{"formula": "MgO (for O)", "source": "measured", "activation energy of diffusion [eV]": 3.45}
{"formula": "Ni (for Ni, 1253 to 1673 K)", "source": "measured", "activation energy of diffusion [eV]": 2.955}
{"formula": "SiO2 (amorphous, silica glass, network (bridging) oxygen, for O, 1473 to 1673 K)", "source": "measured", "activation energy of diffusion [eV]": 4.6999}
{"formula": "Si (for Ge, 1423 to 1623 K)", "source": "measured", "activation energy of diffusion [eV]": 5.3}
{"formula": "Si (for C)", "source": "measured", "activation energy of diffusion [eV]": 3.04}
{"formula": "Nb (1H isotope, below 230 K, for H)", "source": "measured", "activation energy of diffusion [eV]": 0.065}
{"formula": "Cr2O3 (polycrystal, α, for O)", "source": "measured", "activation energy of diffusion [eV]": 4.3841}
{"formula": "Ce (δ (bcc), for Ce)", "source": "measured", "activation energy of diffusion [eV]": 0.88}